Values from experiment

ErVO3 | measured | unit cell a = 5.26 Å, b = 5.6 Å, c = 7.58 Å
Nd2Fe12Si2B (P42/mnm, 298 K) | measured | unit cell a = 8.76 Å, c = 12.1 Å
KZnF3 (perovskite type) | measured | unit cell a = 4.05 Å
Tl2SiS3 (triclinic) | measured | unit cell b = 6.71 Å
DyCl3(H2O)6 (298 K) | measured | unit cell c = 7.87 Å
PdPb (monoclinic) | measured | unit cell a = 7.08 Å, b = 8.43 Å, c = 5.56 Å
Co(NH3)6I3 (J2_1 or related) | measured | unit cell a = 10.89 Å
GaAs (873 K) | measured | unit cell a = 5.67 Å
Al4MgY (P63/mmc, MgZn2 type) | measured | unit cell a = 5.33 Å, c = 8.57 Å
LiNi0.45Co0.15Mn0.4O2 (R-3m, powder, α-NaFeO2 type) | measured | unit cell a = 2.87 Å, c = 14.27 Å
Pr5Si4 (P41212, Zr5Si4 type) | measured | unit cell a = 7.9 Å, c = 14.91 Å
RhF6 (powder, orthorhombic) | measured | unit cell a = 9.4 Å, b = 8.54 Å, c = 4.96 Å
NbN (ε, hexagonal) | measured | unit cell a = 2.96 Å, c = 11.27 Å
(NH4)Fe(H2O)6(SO4)2(H2O)6 (Pa-3, lonecreekite) | measured | unit cell a = 12.3 Å
Rh0.297Mn0.703 (Fm-3m, γ-Mn (fcc), quenched from 1050 °C) | measured | unit cell a = 3.83 Å
Bi2CaSr2Cu2O8 | measured | unit cell a = 5.41 Å, b = 5.42 Å, c = 30.93 Å
BeTe (F-43m, zincblende) | measured | unit cell a = 5.6 Å
Pr2NCl3 | measured | unit cell a = 13.53 Å, b = 6.85 Å, c = 6.11 Å
LiMnO2 (orthorhombic) | measured | unit cell a = 2.81 Å, b = 5.76 Å, c = 4.57 Å
In2S3 (low-temperature cubic) | measured | unit cell a = 5.37 Å
Nb0.435Hf0.565 (cubic, quenched from 1000 C) | measured | unit cell a = 3.42 Å
Sm1.2Ba1.8Cu3O7.09 (tetragonal 1-2-3) | measured | unit cell a = 3.88 Å, c = 11.65 Å
Fe2Al9Si4O22(OH)2 (staurolite) | measured | unit cell a = 7.87 Å, c = 5.66 Å
Tl2ZnF4 (I4/mmm, K2NiF4 type) | measured | unit cell a = 4.11 Å, c = 14.1 Å